Experimental results

Experiments find that Al2O3 (ceramic, 99.9% Al2O3 ceramic) has a Young's modulus of 386 GPa.